Reported measurements

GaP (isoelectronic electron trap, N on P site, activation energy, for N) was studied experimentally, and its defect level below the conduction band equals 10 meV.
As measured, CdS (double donor, double ionisation (lower level), for Cd interstitial) is found to have a defect level below the conduction band of 123 meV.
GaAs (donor, As site, for Se) was studied experimentally, and its defect level below the conduction band equals 6 meV.
Al0.6Ga0.4As (donor, lowest hydrogenic level (not DX), approximate, for Si) was studied experimentally, and its defect level below the conduction band equals 75 meV.
As measured, InP (donor, for S) is found to have a defect level below the conduction band of 7 meV.
ZnO (donor, interstitial H, first of two listed values, for H) was studied experimentally, and its defect level below the conduction band equals 37 meV.
As measured, GaP (isoelectronic acceptor, approximate, for Zn-O nearest-neighbour complex) is found to have a defect level below the conduction band of 310 meV.
Si (donor, valley-orbit split excited 1s(E) state, for P) was studied experimentally, and its defect level below the conduction band equals 32.6 meV.
As measured, Ge (donor, for P) is found to have a defect level below the conduction band of 12.76 meV.
Ge (donor, +/0, substitutional, for As) was studied experimentally, and its defect level below the conduction band equals 14.2 meV.
Al0.2Ga0.3In0.5P (donor, approximate value, for Se) was studied experimentally, and its defect level below the conduction band equals 95 meV.
As measured, Si (donor, neutral, ground state 1s(A1), for Bi, 10 K) is found to have a defect level below the conduction band of 71 meV.
As measured, SiC (film, cubic, donor, for N) is found to have a defect level below the conduction band of 54 meV.
As measured, Si (for P) is found to have a defect level below the conduction band of 45.5 meV.
SiC (P63mc, 6H, donor, quasi-cubic k2 C site, for N) was studied experimentally, and its defect level below the conduction band equals 142.4 meV.
SiC (P63mc, 4H, donor, hexagonal site, for P) was studied experimentally, and its defect level below the conduction band equals 53 meV.
SiC (P63mc, 6H, donor, hexagonal site h, for N) was studied experimentally, and its defect level below the conduction band equals 80 meV.
PbTe (donor, Fermi level pinning position, approximate, for Ga) was studied experimentally, and its defect level below the conduction band equals 70 meV.
As measured, SiC (R3m, 15R, donor, shallower sites, for N) is found to have a defect level below the conduction band of 53 meV.
CdTe (donor, halogen on Te site, electron trap depth, for Cl) was studied experimentally, and its defect level below the conduction band equals 27 meV.
As measured, ZnO (donor, neutral to 2+ transition, for O vacancy) is found to have a defect level below the conduction band of 530 meV.
SiC (P63mc, 6H, donor, cubic-like site, for N) was studied experimentally, and its defect level below the conduction band equals 125 meV.
GaP (donor, III site, for Ge) was studied experimentally, and its defect level below the conduction band equals 204 meV.
GaN (wurtzite, neutral donor binding energy, for O, 4.2 K) was studied experimentally, and its defect level below the conduction band equals 32.3 meV.
As measured, SiC (P63mc, 6H, acceptor, k1 site, for V) is found to have a defect level below the conduction band of 840 meV.
As measured, Si (interstitial singly ionized Mg+, double donor, approximate ionisation limit, for Mg) is found to have a defect level below the conduction band of 256 meV.
CdS (donor, Cd site, for Ga) was studied experimentally, and its defect level below the conduction band equals 33.1 meV.
As measured, GaP (donor, Ga site, for Sn) is found to have a defect level below the conduction band of 65.5 meV.
As measured, GaN (film, donor, from free hole-neutral donor recombination, for Si, 9 K) is found to have a defect level below the conduction band of 34 meV.
As measured, Ge (substitutional donor, +/0, for As) is found to have a defect level below the conduction band of 14.2 meV.
C (Fd-3m, diamond, shallow donor, for P) was studied experimentally, and its defect level below the conduction band equals 600 meV.
CdTe (donor, Cd site, extrapolated from excited-state shifts, for In) was studied experimentally, and its defect level below the conduction band equals 14.15 meV.